Experimental results

formula & method & Néel temperature [K] \\
\hline
Ba2NdRuO6 (double perovskite) & experiment & 57 \\
CrS1.19 (P63/mmc, NiAs type, also has a Curie point at 305 K) & experiment & 160 \\
La2Fe2S5 & experiment & 88 \\
LiFeO2 (I41/amd, tetragonal) & experiment & 315 \\
U2Os3Al9 & experiment & 7 \\
TbVO3 (perovskite) & experiment & 110 \\
Eu (first-order transition) & experiment & 89.5 \\
NiBr2(NH3)6 & experiment & 0.7 \\
Gd0.1Y0.9 (onset of spiral order) & experiment & 59 \\
Ca(Fe0.5Sb0.5)O3 (perovskite) & experiment & 31 \\
DyFeO3 (orthoferrite, ordering of Fe sublattice) & experiment & 653 \\
MgV2O4 (I41/amd, tetragonal spinel) & experiment & 45 \\
CuFeO2 (delafossite, upper of two magnetic transitions, to partially disordered state) & experiment & 16 \\
FeWO4 (P2/c) & experiment & 76 \\
CoTiO3 (rhombohedral, corundum-related) & experiment & 38 \\
KVF3 (Pm-3m, cubic perovskite) & experiment & 120 \\
CaMnO3 & experiment & 123 \\
Er0.5Ho0.5 (transition to simple helical structure) & experiment & 104 \\
ErCo2B2 & experiment & 3.3 \\
CuBr2 & experiment & 73.5 \\
FeF3 (rhombohedral, canted antiferromagnet) & experiment & 363 \\